Experimental results

- Cr(NH3)6Br2: Curie-Weiss temperature (measured) 0 K